{"formula": "PuNbO4 (monoclinic)", "source": "measured", "monoclinic angle β [°]": 95}
{"formula": "Pb9Sb10S23ClO0.5 (pillaite)", "source": "measured", "monoclinic angle β [°]": 100}
{"formula": "ThSiO4 (huttonite)", "source": "measured", "monoclinic angle β [°]": 105}
{"formula": "Li2BeSiO4 (liberite)", "source": "measured", "monoclinic angle β [°]": 90}
{"formula": "HfO2 (monoclinic)", "source": "measured", "monoclinic angle β [°]": 99}
{"formula": "NaMg2Al(Al2Si2O10)(OH)2 (preiswerkite-1Md)", "source": "measured", "monoclinic angle β [°]": 100}
{"formula": "Pu (beta, I2/m setting, 463 K)", "source": "measured", "monoclinic angle β [°]": 92}
{"formula": "Al2Si2O5(OH)4 (metahalloysite)", "source": "measured", "monoclinic angle β [°]": 100}
{"formula": "ZrS3 (monoclinic)", "source": "measured", "monoclinic angle β [°]": 97}
{"formula": "Ba0.97(Mg2.23Li0.77)(Si2.84Al1.10)O9.90F2.08 (mica-1M)", "source": "measured", "monoclinic angle β [°]": 100}
{"formula": "CaSO4(H2O)2 (gypsum)", "source": "measured", "monoclinic angle β [°]": 118}
{"formula": "TlGaSnSe4 (monoclinic)", "source": "measured", "monoclinic angle β [°]": 97}